[lab-measured] Gd (hexagonal, 298 K): elastic constant C44 = 21 GPa
[lab-measured] RbCl (cubic, 298 K): elastic constant C44 = 4.7 GPa
[lab-measured] Na (Im-3m, bcc): elastic constant C44 = 4.9 GPa
[lab-measured] Y (hexagonal, 200 K): elastic constant C44 = 25 GPa
[lab-measured] Sn (I41/amd, β (white tin), tetragonal, adiabatic, 301 K): elastic constant C44 = 22 GPa
[lab-measured] Na2Al2Si3O10(H2O)2 (natrolite): elastic constant C44 = 20 GPa
[lab-measured] InAs (77 K): elastic constant C44 = 40 GPa
[lab-measured] Er (P63/mmc, hcp): elastic constant C44 = 27 GPa
[lab-measured] Ca6Al2(SO4)3(OH)12(H2O)26 (ettringite): elastic constant C44 = 11 GPa
[lab-measured] Ti0.596Nb0.404 (bcc, annealed 65 h at 1700 C): elastic constant C44 = 40 GPa
[lab-measured] Be3Al2Si6O18 (beryl, 298 K): elastic constant C44 = 66 GPa
[lab-measured] S (orthorhombic, 298 K): elastic constant C44 = 8.3 GPa
[lab-measured] Nb: elastic constant C44 = 31 GPa
[lab-measured] Mn0.61Zn0.35Fe2.04O4 (Fd-3m, spinel, 400 K): elastic constant C44 = 106 GPa
[lab-measured] Pb (extrapolated to 0 K, 0 K): elastic constant C44 = 19 GPa
[lab-measured] U (α, 293 K): elastic constant C44 = 124 GPa
[lab-measured] BaF2 (300 K): elastic constant C44 = 25 GPa
[lab-measured] CaLa2S4 (cubic, 298 K): elastic constant C44 = 50 GPa
[lab-measured] Be: elastic constant C44 = 166 GPa
[lab-measured] RbI (120 K): elastic constant C44 = 2.9 GPa
[lab-measured] Fe3Si (293 K): elastic constant C44 = 135 GPa
[lab-measured] CaSO4 (orthorhombic, 298 K): elastic constant C44 = 32 GPa
[lab-measured] Al2O3 (corundum, 293 K): elastic constant C44 = 147 GPa
[lab-measured] Si0.50Ge0.50 (film, 80 A epitaxial film on Si(100), 298 K): elastic constant C44 = 67 GPa